Values from experiment

When Hf0.43Si0.57O2 (film, Hf/(Hf+Si) = 43%, oxygen content nominal, O 1s energy loss XPS) is measured, the band gap is 6.4 eV. When CdSe (thermal gap from temperature dependence over 160-1500 K, n-type, resistivity and Hall effect) is measured, the band gap is 1.88 eV. When Co2O3 (approximate value) is measured, the band gap is 1.8 eV. When Zn0.83Mg0.17O (film, sputtered from MgO and ZnO targets) is measured, the band gap is 3.6 eV. When SnS2 (2H) is measured, the band gap is 2.18 eV. When InP (direct, extrapolated to 0 K, electrical, 0 K) is measured, the band gap is 1.42 eV. Researchers measured In0.66Ga0.34As (film, direct, relaxed layer, E0 from critical-point fit, spectral ellipsometry, 298 K) and found that its band gap is 0.61 eV. Researchers measured Fe2O3 (hematite, approximate) and found that its band gap is 2.0 eV. When ZnS (intrinsic) is measured, the band gap is 3.82 eV. When ZnSe (direct (Γ), extrapolated to 0 K, 0 K) is measured, the band gap is 2.82 eV. Researchers measured CuGaSe2 (I-42d, chalcopyrite, one of two listed values, 298 K) and found that its band gap is 1.63 eV. When ZnO (P63mc, wurtzite, direct, 298 K) is measured, the band gap is 3.34 eV. When Cu2S (chalcocite) is measured, the band gap is 1.1 eV. When GaAs (E0 transition, extrapolated to 0 K by Varshni fit to data from 77 K up, photoreflectance, 0 K) is measured, the band gap is 1.51 eV. Researchers measured FeSi (approximate, correlated semiconductor, low-temperature gap) and found that its band gap is 0.04 eV. When C (diamond) is measured, the band gap is 5.2 eV. When CaSnS3 (film, orthorhombic) is measured, the band gap is 1.72 eV. Researchers measured In2Te3 (F-43m, sphalerite, high-temperature, approximate, 298 K) and found that its band gap is 1.0 eV. When Ga0.94In0.06N0.02As0.96Sb0.02 (film, 298 K) is measured, the band gap is 1.13 eV. When WSe2 (indirect, bulk, p-type) is measured, the band gap is 1.2 eV. When ZnTe (low temperature) is measured, the band gap is 2.39 eV. Researchers measured Hg0.8Cd0.2Te (77 K) and found that its band gap is 0.09 eV. When K2Au2GeS4 (monoclinic) is measured, the band gap is 2.9 eV. Researchers measured InN (P63mc, wurtzite, 298 K) and found that its band gap is 0.69 eV. When CuI is measured, the band gap is 3.1 eV. Researchers measured SiC (P63mc, 6H, approximate) and found that its band gap is 3.05 eV. Researchers measured MnTe (P63/mmc, NiAs type) and found that its band gap is 1.27 eV. Researchers measured CaS (host of activated phosphor) and found that its band gap is 4.8 eV. Researchers measured Hf3N4 (cubic) and found that its band gap is 1.8 eV. Researchers measured SnO2 and found that its band gap is 3.7 eV. When AlSb (300 K) is measured, the band gap is 1.5 eV. Researchers measured K4Sn3Ge3S14 (monoclinic) and found that its band gap is 2.46 eV.